Experiment gives Mg (80 K) a Young's modulus of 48.9 GPa. Experiments find that CaCO3 (R-3c, calcite) has a Young's modulus of 83 GPa. Experiments find that C ((110) face, diamond) has a Young's modulus of 1165 GPa. Experiment gives SiC (polycrystal, chemical vapor deposited) a Young's modulus of 470 GPa.